Q: What activation energy of diffusion has been measured for ZnTe (self-diffusion, Al-doped 2e19 cm-3, for Zn)?
A: 1.91 eV.

Task: give the experimental result for Ti (α, for H, 773 to 1097 K).
Answer: activation energy of diffusion 0.54 eV

Task: give the experimental result for PbTe (for Sb, 773 to 1073 K).
Answer: activation energy of diffusion 1.54 eV

Task: give the experimental result for SiO2 (amorphous, for B).
Answer: activation energy of diffusion 3.5 eV

Task: give the experimental result for Fe (γ, for Fe).
Answer: activation energy of diffusion 2.75 eV

Q: What activation energy of diffusion has been measured for Si (for B, 1323 to 1623 K)?
A: 3.69 eV.

Task: give the experimental result for ZnO (in oxygen, for Zn, 1273 to 1538 K).
Answer: activation energy of diffusion 1.87 eV

Q: What activation energy of diffusion has been measured for Ge (5e+19 carriers per cm³, p-type, for Ge, 1023 to 1143 K)?
A: 3.8 eV.